Values from experiment

formula	standard entropy (experimental) [J/(mol K)]
Ca (Fm-3m, alpha, fcc, 298.15 K)	42
KF(H2O)2 (orthorhombic)	156
Cu0.6Tl4.4Te3 (298 K)	444
NaCl (halite, 298.15 K)	70
Zn3N2 (298 K)	140
Sn (298 K)	51
UO2 (cubic, 298 K)	78
V2O3 (R-3c, karelianite)	98
AlI3 (298 K)	190
PbMoO4 (298.15 K)	166
Co2P (rhomb, 298 K)	77
NaAlSi2O6 (298 K)	133
TiBr3 (298 K)	177
Ca4Al2(CO3)(OH)12(H2O)5 (298 K)	657
VC0.88 (cubic, 298 K)	25
AgSnSe2 (298 K)	173
Au (298 K)	47
PdTe2 (hexagonal, 298 K)	127
Ca (298 K)	42
Ag2Se (α (naumannite))	155
Rh (Fm-3m, fcc, 298.15 K)	32
AlF3 (hexagonal, 298 K)	66
C (diamond, 298 K)	2.4
Ca2Pb (orthorhombic, 298 K)	126